Experimental results

compound, source, unit cell
WO3 (monoclinic), lab-measured, "a = 7.285 Å, b = 7.517 Å"
"Ba2In0.3Co1.7O5 (Pm-3m, powder, cubic perovskite)", lab-measured, a = 4.119 Å
"K2CeSi6O15 (monoclinic, unique axis c, gamma = 90.15 deg)", lab-measured, "a = 13.059 Å, b = 11.854 Å, c = 8.698 Å"
In5Bi3, lab-measured, "a = 8.544 Å, c = 12.68 Å"